Values from experiment

formula & method & Curie temperature [K] \\
\hline
Gd & experiment & 297 \\
Er0.9Th0.1 (P63/mmc, hcp, to c-axis ferromagnet) & experiment & 52 \\
DyCoFe3B & experiment & 660 \\
NdCo4B (P6/mmm, CeCo4B type) & experiment & 458 \\
Eu8Ga16Ge30 (type-VIII clathrate) & experiment & 13 \\
HgCr2Se4 & experiment & 110 \\
EuO (Fm-3m, rock salt, undoped, insulating) & experiment & 69 \\
Er0.8Pr1.2Co13Mn4 & experiment & 592 \\
SmMn6Ge6 & experiment & 441 \\
Bi1.95Mn0.05Te3 & experiment & 11 \\
HoRh1.2Sn3.9 & experiment & 1.7 \\
Y3Co11B4 & experiment & 351 \\
YNd2Fe5O12 (Ia-3d, garnet) & experiment & 550 \\
YCo3.5Cu0.5B & experiment & 265 \\
Nd0.5Sr0.5MnO3 & experiment & 261 \\
Fe3P & experiment & 693 \\
Mn3(Cr(CN)6)2(H2O)12 & experiment & 63 \\
Er2Mn2O7 (Fd-3m, cubic pyrochlore) & experiment & 34 \\
EuOs4Sb12 (filled skutterudite) & experiment & 9 \\
Sr2FeMoO6 (film, approximate; strained 30 and 120 nm films on Nb-doped SrTiO3, 100 mT) & experiment & 300 \\
La0.62Pb0.38MnO3 (second of two determination methods) & experiment & 340 \\
Eu2Ba6Cu4Si42 (type-I clathrate) & experiment & 5 \\
Zn2Ba2Fe12O22 (hexagonal ferrite (magnetoplumbite type)) & experiment & 403 \\
Ni (approximate value) & experiment & 630 \\